Laboratory data

AgI (at 589 nm, iodargyrite, anisotropic crystal) | measured | refractive index 2.2
Ba(OH)2(H2O)8 (at 589 nm) | measured | refractive index 1.5
Fe2(SO4)3(H2O)6 (at 589 nm, lausenite, least principal value) | measured | refractive index 1.6
Al2Si2O5(OH)4 (powder, kaolin, pigment, single average value) | measured | refractive index 1.6
CaMnSiO4 (at 589 nm, glaucochroite, greatest principal value) | measured | refractive index 1.7
MgZnF4 (at 589 nm, middle principal value) | measured | refractive index 1.4
CuGaS2 (long-wavelength electronic limit n_inf, extrapolated, in the basal plane) | measured | refractive index 2.5
UO2Cl2(H2O) (at 589 nm, greatest principal value) | measured | refractive index 1.7
KAlSi3O8 (at 589 nm, microcline) | measured | refractive index 1.5
BaTiO3 (along c) | measured | refractive index 2.4
AlO(OH) (at 589 nm, diaspore, single value for anisotropic crystal) | measured | refractive index 1.7
KI (at 20000 nm, 293 K) | measured | refractive index 1.6
SiO2 (at 589 nm, low tridymite (orthorhombic), greatest principal value) | measured | refractive index 1.5
TiO2 (polycrystal, at 632 nm) | measured | refractive index 2.2
Mg2Si2O6 (at 589 nm, enstatite (orthopyroxene), pure end-member, greatest principal value) | measured | refractive index 1.7
Gd2Ge2O7 | measured | refractive index 1.9